Measured properties

C0.69H0.31 (amorphous, film, a-C:H, plasma deposited from cyclohexane, 400 V bias) was studied experimentally, and its optical gap equals 1.44 eV. GaN (F-43m, film, zincblende, free-exciton transition (heavy/light hole), not corrected for exciton binding, nearly unstrained layer on 3C-SiC, photoreflectance, 5 K) was studied experimentally, and its optical gap equals 3.27 eV. B (amorphous, film, sputtered) was studied experimentally, and its optical gap equals 1.1 eV. As measured, ZnO (P63mc, film, wurtzite, electrodeposited, polycrystalline, 3 drops ZnO suspension added, transmittance and reflectance spectra) is found to have an optical gap of 3.42 eV. As measured, V3O5 (298 K) is found to have an optical gap of 0.62 eV. Ge20Sn10Se58Sb12 (amorphous, film, Tauc plot) was studied experimentally, and its optical gap equals 1.42 eV. As measured, Sr(PO3)2 (amorphous, VUV transmission edge) is found to have an optical gap of 6.8 eV. ZnO (film, 9e+20 carriers per cm³, Al-doped, cathodic arc film) was studied experimentally, and its optical gap equals 3.37 eV. As measured, ZnGeN2 (film, as grown, cation-disordered, Zn/(Zn+Ge) = 0.47, PLE Tauc-like plot, 298 K) is found to have an optical gap of 3.06 eV. Cu3BiS3 (film, reactively evaporated) was studied experimentally, and its optical gap equals 1.41 eV. TiO2 (film, direct allowed Tauc fit, sol-gel, annealed at 500 C, Tauc plot) was studied experimentally, and its optical gap equals 3.65 eV. Bi2S3 (powder) was studied experimentally, and its optical gap equals 1.24 eV.